Laboratory data

In the laboratory, GaAs (film, value at n = ni; D scales as (n/ni)^2, n-type, for Si) shows an activation energy of diffusion of 3.9 eV.
In the laboratory, Ag (self-diffusion, for Ag) shows an activation energy of diffusion of 1.91 eV.
According to lab measurements, Cu (fcc, for Cu, 971 to 1334 K) has an activation energy of diffusion of 2.19 eV.
According to lab measurements, ZnO (approximate, from trap-limited diffusion profiles of implanted Na, hydrothermally grown, for Na) has an activation energy of diffusion of 1.7 eV.
According to lab measurements, CsBr (Pm-3m, CsCl structure, for Cs, 593 to 823 K) has an activation energy of diffusion of 1.54 eV.
In the laboratory, Pb (for Cd) shows an activation energy of diffusion of 0.923 eV.
According to lab measurements, Fe (Im-3m, bcc, for N) has an activation energy of diffusion of 0.79357 eV.
In the laboratory, Au (for Au) shows an activation energy of diffusion of 1.83 eV.
According to lab measurements, Ta (bcc, activation enthalpy of Snoek relaxation, interstitial solute jumps, for N) has an activation energy of diffusion of 1.66 eV.
In the laboratory, GaAs (doubly charged vacancy term, scales as (n/ni)^2, value at n = ni, for Si) shows an activation energy of diffusion of 3.3 eV.
In the laboratory, Zn (self-diffusion, accepted value, for Zn) shows an activation energy of diffusion of 0.9 eV.
According to lab measurements, AgI (for Na, 653 to 828 K) has an activation energy of diffusion of 0.31 eV.
According to lab measurements, Si (self-interstitial contribution (DiCi product) only, for Si) has an activation energy of diffusion of 4.9 eV.
According to lab measurements, Fe91Zr9 (amorphous, relaxed (pre-annealed) amorphous alloy, for Fe) has an activation energy of diffusion of 1.5 eV.
According to lab measurements, GaAs (interstitial-substitutional pairing, for Li) has an activation energy of diffusion of 1 eV.
According to lab measurements, Ge (for Li) has an activation energy of diffusion of 0.57 eV.
In the laboratory, AlSb (for Zn) shows an activation energy of diffusion of 1.93 eV.
In the laboratory, Si (polycrystal, bulk (in-grain) diffusion in polysilicon, furnace anneal, for Sb, 1323 to 1423 K) shows an activation energy of diffusion of 3.9 eV.
In the laboratory, Zn (various values reported, for Zn) shows an activation energy of diffusion of 0.95 eV.
According to lab measurements, Li (Im-3m, bcc, for Li, 333 to 443 K) has an activation energy of diffusion of 0.59 eV.
In the laboratory, Si (for Sb, 1463 to 1671 K) shows an activation energy of diffusion of 3.98 eV.
In the laboratory, Al (fcc, self-diffusion, for Al) shows an activation energy of diffusion of 1.4717 eV.
In the laboratory, CaZr0.9In0.1O3 (ceramic, tracer diffusion, dry O2, oxygen-deficient (O3-δ), for O, 773 to 1273 K) shows an activation energy of diffusion of 2.3 eV.
According to lab measurements, V (α, for H, 293 to 573 K) has an activation energy of diffusion of 0.05 eV.